Laboratory data

| formula | unit cell, lab-measured |
|---|---|
| MgAl11BiO19 (P63/mmc, powder, magnetoplumbite) | a = 5.603 Å, c = 22.04 Å |
| BaYb0.5Ta0.5O3 ((NH4)3FeF6 type) | a = 8.39 Å |
| FeSO4(H2O)4 (powder, rozenite) | a = 5.966 Å, b = 13.615 Å, c = 7.965 Å |
| MgGd2S4 (I-43d, Th3P4 type) | a = 8.359 Å |